CePdSi2 (Cmcm, CeNiSi2 type) by measurement -> Néel temperature 7 K